Values from experiment

## Ba2NaNb5O15 (at 633 nm, orthorhombic, r51, low frequency (unclamped))
Measured results
Pockels coefficient: 90 pm/V

## RbH2AsO4 (at 546 nm, r63)
Measured results
Pockels coefficient: 13 pm/V

## (Sr0.5Ba0.5)Nb2O6 (effective r_c = (n3/n1)^3 r33 - r13, unclamped)
Measured results
Pockels coefficient: 210 pm/V

## LiNbO3 (R3c, at 633 nm, r31 (r13), clamped, congruent composition)
Measured results
Pockels coefficient: 8.6 pm/V

## LiNbO3 (R3c, r33, unclamped, corrected for piezoelectric strain)
Measured results
Pockels coefficient: 30.7 pm/V

## LiNbO3 (at 633 nm, r33, clamped and unclamped equal, absolute value, congruent, undoped)
Measured results
Pockels coefficient: 29.4 pm/V

## LiNbO3 (at 633 nm, r33, congruent composition)
Measured results
Pockels coefficient: 31.5 pm/V

## LiNbO3 (at 633 nm, r33, clamped)
Measured results
Pockels coefficient: 30.8 pm/V

## BaTiO3 (tetragonal, r33, unclamped, flux-grown, 293 K)
Measured results
Pockels coefficient: 80 pm/V

## LiNbO3 (at 1150 nm, r22)
Measured results
Pockels coefficient: 5.4 pm/V

## NH4H2PO4 (-42m, r63, unclamped (low frequency))
Measured results
Pockels coefficient: -8.5 pm/V

## ZnTe (at 3410 nm, cubic (-43m), r41)
Measured results
Pockels coefficient: 4.2 pm/V

## Bi12SiO20 (I23, sillenite, r41)
Measured results
Pockels coefficient: 5 pm/V

## KNbO3 (at 632.8 nm, r113 (r13), clamped)
Measured results
Pockels coefficient: 20.1 pm/V

## BaSr3Nb8O24 (at 630 nm, r33, 298 K)
Measured results
Pockels coefficient: 1340 pm/V

## Bi12GeO20 (at 510 nm, r41, unclamped)
Measured results
Pockels coefficient: 3 pm/V

## ZnS (F-43m, zincblende, r41, 298 K)
Measured results
Pockels coefficient: 2 pm/V

## LiIO3 (at 633 nm, hexagonal, r13)
Measured results
Pockels coefficient: 4.1 pm/V

## LiNbO3 (R3c, at 632.8 nm, r33, congruent composition)
Measured results
Pockels coefficient: 30.9 pm/V

## KNbO3 (at 632.8 nm, r13, unclamped, 298 K)
Measured results
Pockels coefficient: 34 pm/V

## LiNbO3 (at 1150 nm, rc, unclamped)
Measured results
Pockels coefficient: 17 pm/V

## LiNbO3 (r22, unclamped, 298 K)
Measured results
Pockels coefficient: 7 pm/V

## NH4H2PO4 (at 535 nm, r63, clamped, 298 K)
Measured results
Pockels coefficient: 4.3 pm/V

## LiNbO3 (at 633 nm, r22, unclamped, at 1 kHz, single domain)
Measured results
Pockels coefficient: 6.7 pm/V